BeO (ceramic, 273 to 573 K) was studied experimentally, and its linear thermal expansion coefficient equals 6.1 10⁻⁶/K.

MgF2 (polycrystal, hot-pressed, 200 K) was studied experimentally, and its linear thermal expansion coefficient equals 7.13 10⁻⁶/K.

As measured, Si (400 K) is found to have a linear thermal expansion coefficient of 3.25 10⁻⁶/K.

TiB2 (ceramic, hot pressed, typical value) was studied experimentally, and its linear thermal expansion coefficient equals 8.2 10⁻⁶/K.

As measured, AlN (polycrystal, hexagonal, 1600 K) is found to have a linear thermal expansion coefficient of 6.5 10⁻⁶/K.

Mn0.810Ni0.190 (well-annealed alloy, 650 K) was studied experimentally, and its linear thermal expansion coefficient equals 48.1 10⁻⁶/K.

As measured, Al (polycrystal, commercial EC grade wire, about 99.6% Al) is found to have a linear thermal expansion coefficient of 23 10⁻⁶/K.

Ag (Fm-3m, fcc, 273 to 373 K) was studied experimentally, and its linear thermal expansion coefficient equals 19 10⁻⁶/K.

As measured, CaMoO4 (I41/a, scheelite, along a, 298 to 623 K) is found to have a linear thermal expansion coefficient of 10.71 10⁻⁶/K.

As measured, SiC (P63mc, 6H) is found to have a linear thermal expansion coefficient of 4.5 10⁻⁶/K.

As measured, SiC (bulk value, 293 to 2173 K) is found to have a linear thermal expansion coefficient of 5.2 10⁻⁶/K.

As measured, Mg0.9Fe0.1SiO3 (perovskite, along a, 250 to 373 K) is found to have a linear thermal expansion coefficient of 8.1 10⁻⁶/K.

SiO2 (crystalline silica, polymorph not named, in the basal plane, 298 K) was studied experimentally, and its linear thermal expansion coefficient equals 13.37 10⁻⁶/K.

Cu (polycrystal, 99.90% pure, annealed wire) was studied experimentally, and its linear thermal expansion coefficient equals 17 10⁻⁶/K.

SiO2 (amorphous, fused silica, Corning 7980, 293 K) was studied experimentally, and its linear thermal expansion coefficient equals 0.55 10⁻⁶/K.

MoSi2 (mean value up to 1255 K) was studied experimentally, and its linear thermal expansion coefficient equals 8.82 10⁻⁶/K.

As measured, Mn (I-43m, α, recommended value, 900 K) is found to have a linear thermal expansion coefficient of 45.5 10⁻⁶/K.

BeO (ceramic, 99.9% BeO) was studied experimentally, and its linear thermal expansion coefficient equals 6.4 10⁻⁶/K.

Dy (P63/mmc, hcp, approximate, mean, 273 to 298 K) was studied experimentally, and its linear thermal expansion coefficient equals 8.6 10⁻⁶/K.

MgCr2O4 (picrochromite, 373 to 1473 K) was studied experimentally, and its linear thermal expansion coefficient equals 8.2 10⁻⁶/K.

As measured, SiC (hexagonal, mean value, temperature range unclear) is found to have a linear thermal expansion coefficient of 4.7 10⁻⁶/K.

Nb (273 to 1073 K) was studied experimentally, and its linear thermal expansion coefficient equals 7.72 10⁻⁶/K.

YAlO3 (Nd-doped laser crystal, along a) was studied experimentally, and its linear thermal expansion coefficient equals 4.2 10⁻⁶/K.

As measured, KCl (rocksalt) is found to have a linear thermal expansion coefficient of 36.5 10⁻⁶/K.